Researchers measured UBe13 (cubic, adiabatic, approximate) and found that its bulk modulus is 93 GPa.
When MgAl2O4 (isothermal, isotropic average from single-crystal moduli, 750 K) is measured, the bulk modulus is 192.7 GPa.
When Fe0.25Mn0.25Cd0.25In0.17PSe3 (R-3, low-pressure phase, Birch-Murnaghan fit, nominal composition) is measured, the bulk modulus is 27 GPa.
When Al (Fm-3m, fcc, 298 K) is measured, the bulk modulus is 76.1 GPa.
When Be (Rydberg-Vinet fit, updated ruby pressure scale, 300 K) is measured, the bulk modulus is 113.4 GPa.
When Ni (soft) is measured, the bulk modulus is 177.3 GPa.
When FeO (wustite, isothermal) is measured, the bulk modulus is 153 GPa.
When BaO (Fm-3m, halite, isothermal, K' fixed at 5.7, 298 K) is measured, the bulk modulus is 66.2 GPa.
Researchers measured H2O (hexagonal ice, adiabatic, isotropic average, 270 K) and found that its bulk modulus is 8.73 GPa.
When Pt (Fm-3m, isothermal, zero pressure) is measured, the bulk modulus is 277 GPa.
When Mg (polycrystal, approximate, 298 K) is measured, the bulk modulus is 34 GPa.
When Hg2Cl2 (tetragonal, adiabatic, Hill average of single-crystal constants, 298 K) is measured, the bulk modulus is 20.83 GPa.
When MnO (Fm-3m, rock salt, adiabatic, 303 K) is measured, the bulk modulus is 158.6 GPa.
When TiN (cubic) is measured, the bulk modulus is 325 GPa.
Researchers measured RbCl (polycrystal, cubic, polycrystal average from single-crystal data, 293 K) and found that its bulk modulus is 16 GPa.
Researchers measured Ir (Fm-3m, fcc) and found that its bulk modulus is 378 GPa.
When Fe is measured, the bulk modulus is 158 GPa.
Researchers measured Fe3C (Pnma, powder, cementite, compression to 30 GPa, 300 K) and found that its bulk modulus is 174 GPa.
Researchers measured Re7B3 and found that its bulk modulus is 390 GPa.
Researchers measured ZrC (Fm-3m, NaCl type) and found that its bulk modulus is 227.9 GPa.
Researchers measured U3As4 and found that its bulk modulus is 121 GPa.
Researchers measured Pb (isothermal, 298 K) and found that its bulk modulus is 43 GPa.
When Mg1.84Fe0.16SiO4 (olivine, adiabatic, 298 K) is measured, the bulk modulus is 126.7 GPa.
When YS is measured, the bulk modulus is 96.95 GPa.
When SmS (approximate value) is measured, the bulk modulus is 47.5 GPa.
When Pr (hexagonal) is measured, the bulk modulus is 28.8 GPa.
When CsCl (Pm-3m, isothermal, zero pressure) is measured, the bulk modulus is 18.2 GPa.
When Ge (Fd-3m, diamond, 0 K) is measured, the bulk modulus is 74.9 GPa.
Researchers measured Al2O3 (ceramic, 99.9% Al2O3, 298 K) and found that its bulk modulus is 228 GPa.
Researchers measured SiO2 (P42/mnm, stishovite, K' fixed at 6) and found that its bulk modulus is 313 GPa.
Researchers measured MnO (Fm-3m, NaCl type, mean cation polyhedral modulus, equals crystal's by symmetry) and found that its bulk modulus is 143 GPa.
Researchers measured FeS (P63/mmc, FeS V (NiAs-type), high-pressure possibly low-spin form, extrapolated to zero pressure, K' fixed at 4, 1000 K) and found that its bulk modulus is 54.3 GPa.